For CaI2, Eg = 6.0 eV. How wide is the band gap in I? It's approximately 1.3 eV.